Reported measurements

## NaClO3 (493 K)
Experimental results
linear thermal expansion coefficient: 65.4 10⁻⁶/K

## CsBr (cubic, 273 K)
Experimental results
linear thermal expansion coefficient: 47 10⁻⁶/K

## BeAl2O4 (alexandrite, Cr3+-doped laser crystal, along a)
Experimental results
linear thermal expansion coefficient: 6 10⁻⁶/K

## Al2O3 (R-3c, polycrystal, α, 99.5% pure commercial fibre)
Experimental results
linear thermal expansion coefficient: 7 10⁻⁶/K

## Au (500 K)
Experimental results
linear thermal expansion coefficient: 15.4 10⁻⁶/K

## Ni (200 to 294 K)
Experimental results
linear thermal expansion coefficient: 11.7 10⁻⁶/K

## Sb (mean linear, 273 to 373 K)
Experimental results
linear thermal expansion coefficient: 10.8 10⁻⁶/K

## La2NiO4 (Ruddlesden-Popper, oxygen-hyperstoichiometric (4+delta))
Experimental results
linear thermal expansion coefficient: 13 10⁻⁶/K

## Al2O3 (in the basal plane, 1073 K)
Experimental results
linear thermal expansion coefficient: 8 10⁻⁶/K

## Nd0.5Sr0.5MnO3 (perovskite)
Experimental results
linear thermal expansion coefficient: 12.3 10⁻⁶/K

## ZrH1.85 (polycrystal, 83 K)
Experimental results
linear thermal expansion coefficient: 4 10⁻⁶/K

## BaTiO3 (273 to 323 K)
Experimental results
linear thermal expansion coefficient: 6 10⁻⁶/K

## Be (metal wire)
Experimental results
linear thermal expansion coefficient: 11.6 10⁻⁶/K

## Al2O3 (polycrystal, FP continuous fibre, parallel to fibre axis)
Experimental results
linear thermal expansion coefficient: 7.5 10⁻⁶/K

## ZrW1.7Mo0.3O8 (cubic, macroscopic value of bulk sample, 298 to 973 K)
Experimental results
linear thermal expansion coefficient: -5.76 10⁻⁶/K

## VN (cubic)
Experimental results
linear thermal expansion coefficient: 8.1 10⁻⁶/K